Laboratory data

| composition | heat capacity [J/(mol K)], experimental |
|---|---|
| U (mean over range, 273 to 373 K) | 28.6 |
| NaBr (298 K) | 51.4 |
| KH2PO4 (290 to 321 K) | 118.52 |
| Ni (listed as cv, with cp - cv neglected, 298 K) | 27.5 |
| Fe2P (298 K) | 74.99 |
| MoOF4 (298 K) | 127 |
| SiO2 (amorphous, fused silica, 298 K) | 42 |
| Ca2SiO4 (γ, 298.15 K) | 126.8 |
| Lu (298 K) | 26.5 |
| Be (300 K) | 16.2 |
| SiO2 (amorphous, fused quartz) | 42.6 |
| BaF2 | 70.5 |
| Li2O (298 K) | 54.1 |
| H2O (ice, 273 K) | 36.96 |
| Ta (293 K) | 26.6 |
| ZnCO3 (298 K) | 79.71 |
| CoS (298 K) | 47.7 |
| ZrSiO4 (zircon, 298 K) | 107 |
| Zn (hexagonal, 298 K) | 25.4 |
| ScCl3 | 92 |
| HgS (323 K) | 50.6 |
| Pr (mean over 0-100 C, 273 to 373 K) | 27.1 |
| NaNO2 (298 K) | 69 |
| Ca (fcc, 293 K) | 25.1 |
| Fe (300 K) | 25.7 |
| LiNbO3 | 96 |
| CaSO4 (anhydrous, 298 K) | 99.6 |
| SnO (298.15 K) | 47.8 |
| Au (mean value from 0 C) | 25.5 |
| Pb (mean specific heat) | 26.9 |
| CaMgSiO4 (Pnma, monticellite, 298 K) | 123 |
| Bi (mean over temperature range, 293 to 373 K) | 25.7 |